Reported measurements

compound & method & Curie temperature [K] \\
\hline
Sm2Fe17C2.5 (R-3m, Th2Zn17 type, C content approximate) & experiment & 668 \\